Reported measurements

formula, source, electron mobility [cm²/(V s)]
"CdGeP2 (I-42d, 7e+15 carriers per cm³, chalcopyrite, n-type, Sb-doped, Hall, 300 K)", experimental, 30
"InAs (1e+16 carriers per cm³, n-type, 300 K)", experimental, 33000
"Ga0.47In0.53As (film, 2.6e+15 carriers per cm³, n-type, VPE-grown, 77 K)", experimental, 33600
"Mg2Si (Fm-3m, CaF2 type, 300 K)", experimental, 406
"AgInSe2 (I-42d, chalcopyrite)", experimental, 750
"GaAs (film, 1e+15 carriers per cm³, n-type, undoped, MOCVD from tertiary butylarsine, 77 K)", experimental, 53000
"In2O3 (film, 5e+20 carriers per cm³, doped with 2 at.% Sn, spray-hydrolysed, approximate average over films)", experimental, 45
"GaN (film, 9.8e+18 carriers per cm³, wurtzite, n-type, on A-plane sapphire, 5 min nitridation)", experimental, 89